Task: give the experimental result for Dy2O3 (nonporous).
Answer: Young's modulus 170 GPa

Q: What Young's modulus has been measured for Zn (hcp)?
A: 98 GPa.

Q: What Young's modulus has been measured for KAl3Si3O10(OH)2 (muscovite, tensile modulus, natural mica, in the basal plane)?
A: 172 GPa.

Q: What Young's modulus has been measured for Ni (purity above 98%)?
A: 206 GPa.

Task: give the experimental result for Ni76P24 (amorphous, electrodeposited, 298 K).
Answer: Young's modulus 100 GPa

Q: What Young's modulus has been measured for Lu (P63/mmc, hcp, 300 K)?
A: 68.4 GPa.

Q: What Young's modulus has been measured for Ni?
A: 205.4 GPa.

Q: What Young's modulus has been measured for Au (fcc)?
A: 78.7 GPa.

Task: give the experimental result for YB4.
Answer: Young's modulus 350 GPa

Q: What Young's modulus has been measured for Cu (polycrystal, fine bonding wire, from stress-strain curve, 298 K)?
A: 102.8 GPa.

Q: What Young's modulus has been measured for BeO?
A: 357 GPa.

Task: give the experimental result for Al2O3 (R-3c, ceramic, α, 99.5% pure, not fully dense (3.87 g/cm3)).
Answer: Young's modulus 372 GPa

Task: give the experimental result for Cu (whisker, along its axis).
Answer: Young's modulus 124 GPa

Task: give the experimental result for SiC (P63mc, 6H, approximate value).
Answer: Young's modulus 450 GPa

Task: give the experimental result for Co (P63/mmc, hcp).
Answer: Young's modulus 205.94 GPa

Task: give the experimental result for W (wire).
Answer: Young's modulus 410 GPa